Experimental results

When Ti (α, mean from 20 °C, 293 to 873 K) is measured, the linear thermal expansion coefficient is 10.1 10⁻⁶/K.
When NaCl (polycrystal, hot forged, 300 K) is measured, the linear thermal expansion coefficient is 40 10⁻⁶/K.
When SrB4O7 (along c) is measured, the linear thermal expansion coefficient is 8 10⁻⁶/K.
Researchers measured MgO (ceramic, mean) and found that its linear thermal expansion coefficient is 12.9 10⁻⁶/K.
Researchers measured Dy (along c, 400 K) and found that its linear thermal expansion coefficient is 16.6 10⁻⁶/K.
When MgF2 (along c, 100 K) is measured, the linear thermal expansion coefficient is 3.9 10⁻⁶/K.
Researchers measured Fe (273 to 373 K) and found that its linear thermal expansion coefficient is 11.56 10⁻⁶/K.
Researchers measured Cs2CuBr4 (powder, along b, 275 K) and found that its linear thermal expansion coefficient is 45.1 10⁻⁶/K.
Researchers measured Zn (along c, 650 K) and found that its linear thermal expansion coefficient is 50.3 10⁻⁶/K.
When Y2Fe14B (paramagnetic, above Curie temperature, along c) is measured, the linear thermal expansion coefficient is 12.6 10⁻⁶/K.
Researchers measured ZrW2O8 (powder, mean from lattice constants, 303 to 773 K) and found that its linear thermal expansion coefficient is -11 10⁻⁶/K.
Researchers measured BaWO4 (tetragonal, along c) and found that its linear thermal expansion coefficient is 23 10⁻⁶/K.
Researchers measured Gd (298 K) and found that its linear thermal expansion coefficient is 9.4 10⁻⁶/K.
Researchers measured LuVO4 (I41/amd, zircon, along c, 298 to 1273 K) and found that its linear thermal expansion coefficient is 11.8 10⁻⁶/K.
Researchers measured Fe5C2 (along a, 96 to 301 K) and found that its linear thermal expansion coefficient is 4.9 10⁻⁶/K.
When H2O (ice) is measured, the linear thermal expansion coefficient is 55 10⁻⁶/K.